| Material | Band gap (eV) |
|---|---|
| WSe2 | 1.2 |
| Li2WO4 | 4.1 |